Values from experiment

CdSe (P63mc, wurtzite, along c, 300 K) | experimental | static permittivity 10
Pb0.91La0.09(Zr0.8Ti0.2)0.9775O3 (ceramic, fired at 1350 C, after 4 kV/mm DC treatment, 298 K) | experimental | static permittivity 2170
Ba3MgWTiO9 (ceramic, at microwave frequency) | experimental | static permittivity 15
Ba0.7Sr0.3TiO3 (ceramic, tetragonal, 298 K) | experimental | static permittivity 1060